By experiment, one obtains for YBa2Cu3O7 (film, optimally doped, slightly oxygen-deficient (O7-delta), 100 nm c-axis film on MgO) a superconducting temperature of 86 K.
Measurements on La2CaBa2Cu5O11.75 (P4/mmm, ceramic, onset, approximate) yield a superconducting temperature of 79 K.
Measurements on La1.78Sr0.22CuO4 (overdoped) yield a superconducting temperature of 27 K.
By experiment, one obtains for Mo6Na2S8 (hR15 (Mo6PbS8 type)) a superconducting temperature of 8.6 K.
Measurements on TaNb2HfZrTi (spark-plasma sintered) yield a superconducting temperature of 7.8 K.
By experiment, one obtains for C4CsBi0.55 (α, stage 1) a superconducting temperature of 4 K.
Measurements on V3Ga (Pm-3n, A15, before neutron irradiation) yield a superconducting temperature of 14 K.
By experiment, one obtains for Ba(Fe0.92Co0.08)2As2 (film, 90% of normal-state resistance, nominal Co content, 100 nm epitaxial film on Fe-buffered MgO) a superconducting temperature of 26 K.
Measurements on La0.87Sr0.13OFeAs (1111) yield a superconducting temperature of 25 K.
Measurements on Nb (film, nominal value) yield a superconducting temperature of 9.2 K.
By experiment, one obtains for BaTi2(Sb0.4Bi0.6)2O (polycrystal) a superconducting temperature of 4.5 K.
By experiment, one obtains for MgB2 (polycrystal, mechanically alloyed in-situ tape, no SiC, 3.75 at.% O, 25 nm grains) a superconducting temperature of 36 K.
By experiment, one obtains for GaPt (P213, B20) a superconducting temperature of 1.7 K.
By experiment, one obtains for YBa2Cu3O7 (orthorhombic, nominal Tc of fully oxygenated phase) a superconducting temperature of 90 K.
By experiment, one obtains for Pr0.1Eu0.9Ba2Cu3O7 (orthorhombic, oxygen content 7-x) a superconducting temperature of 82 K.
Measurements on YBa2Cu3O7 (film, nominal value) yield a superconducting temperature of 92 K.
Measurements on SrPt2Sb2 (polycrystal) yield a superconducting temperature of 2.1 K.
Measurements on Nb (after shock loading to 78 GPa) yield a superconducting temperature of 9.2 K.
By experiment, one obtains for TaN (Fm-3m, NaCl type, 2% vacancies) a superconducting temperature of 6.5 K.
Measurements on V3Si yield a superconducting temperature of 17 K.
Measurements on Mo0.55Re0.45 (film, approximate, maximum over sputter deposition temperature) yield a superconducting temperature of 13 K.
By experiment, one obtains for MgB2 (zero magnetic field) a superconducting temperature of 39 K.
Measurements on Ti0.694Zr0.306 (α^m (martensitic hcp), martensitic structure) yield a superconducting temperature of 1.2 K.
By experiment, one obtains for Nb3Sn (Pm-3n, film, A15, disordered film deposited below 600 C, residual resistivity 215 uohm cm) a superconducting temperature of 3.8 K.
By experiment, one obtains for Ge0.963Te (f.c.c.) a superconducting temperature of 0.17 K.
Measurements on ThRh4B4 (P42/nmc, CeCo4B4 type, primitive tetragonal) yield a superconducting temperature of 4.3 K.
By experiment, one obtains for Hg (rhombohedral (β in source)) a superconducting temperature of 4.2 K.
By experiment, one obtains for PbMo6S8 (Chevrel phase, approximate) a superconducting temperature of 12 K.
Measurements on Tl2Ba2Ca2Cu3O10 (I4/mmm, highest Tc, O10+delta) yield a superconducting temperature of 128 K.
Measurements on La1.85Sr0.15Cu0.99Ni0.01O4 (powder) yield a superconducting temperature of 34 K.
Measurements on Y0.999Gd0.001Ba2Cu3O6.53 (powder, slowly cooled from 650 C) yield a superconducting temperature of 35 K.
Measurements on Hg0.8Re0.2Ba2Ca2Cu3O8 (Hg-1223, 20% Re on Hg site) yield a superconducting temperature of 130 K.